Values from experiment

Researchers measured NpCr2Si2 (I4/mmm, ThCr2Si2 type, for Np) and found that its ordered moment is 1.7 μB.
When HoCoSn (Pnma, TiNiSi type, for Ho) is measured, the ordered moment is 6 μB.
Researchers measured CrCl3 (vacancy-ordered CdCl2 type, for Cr) and found that its ordered moment is 3 μB.
Researchers measured NdCo4B (P6/mmm, 1a site, for Nd, 2 K) and found that its ordered moment is 2.4 μB.
When Ho(Co0.4Ni0.6)2B2C (spiral structure, for Ho, 1.5 K) is measured, the ordered moment is 5.3 μB.
When BiFeO3 (perovskite, for Fe) is measured, the ordered moment is 3.7 μB.
When Ni3Fe (ordered alloy, order about 0.9 assumed, for Fe) is measured, the ordered moment is 3 μB.
Researchers measured Ce(Cu0.5Ni0.5)2Ge2 (I4/mmm, powder, ThCr2Si2 type, incommensurate modulated order, for Ce) and found that its ordered moment is 0.3 μB.
When MnS (Fm-3m, α, for Mn, 4.2 K) is measured, the ordered moment is 5 μB.
Researchers measured MnFe2O4 (Fd-3m, spinel, octahedral B site, for Fe, 4.2 K) and found that its ordered moment is 4.6 μB.
When Ni2MnGa (Fm-3m, L2_1, extrapolated to 0 K by fit, for Ni) is measured, the ordered moment is 0.24 μB.
Researchers measured MnNi (Fm-3m, γ, for Mn) and found that its ordered moment is 1.5 μB.
When Cr (for Cr) is measured, the ordered moment is 0.41 μB.
When La2CuO4 (powder, orthorhombic, heat-treated 950 C, TN 220 K, for Cu) is measured, the ordered moment is 0.4 μB.
When (CuCl0.95Br0.05)LaNb2O7 (for Cu) is measured, the ordered moment is 0.2 μB.